Values from experiment

Researchers measured Pu (ε (bcc)) and found that its melting point is 640 °C. When Pa is measured, the melting point is 1568 °C. When BaBiB11O19 (congruent) is measured, the melting point is 830 °C. When DyGa (incongruent) is measured, the melting point is 1280 °C. When SrF2 (cubic) is measured, the melting point is 1477 °C. Researchers measured Al4C3 and found that its melting point is 2100 °C. Researchers measured H2O2 (solid) and found that its melting point is -0.461 °C. Researchers measured Pr (β, bcc) and found that its melting point is 935 °C. When Cu2HgSnS4 (tetragonal, congruent) is measured, the melting point is 849 °C. When BaZnF4 is measured, the melting point is 790 °C. Researchers measured TiAl (face-centred tetragonal) and found that its melting point is 1460 °C. When Cu2HgSnSe4 (tetragonal, congruent) is measured, the melting point is 708 °C. Researchers measured Cu (electrolytic copper, 99.9% purity) and found that its melting point is 1083 °C. Researchers measured Rb5Zr4F21 and found that its melting point is 412 °C. When Na2S is measured, the melting point is 1168 °C. When MgCr2O4 (magnesiochromite) is measured, the melting point is 2350 °C.